Experimental results

By experiment, one obtains for In (enthalpy of atomization at 25 C, 298 K) a cohesive energy of 243 kJ/mol.
By experiment, one obtains for Eu (enthalpy of atomization at 298.15 K, 298.15 K) a cohesive energy of 175 kJ/mol.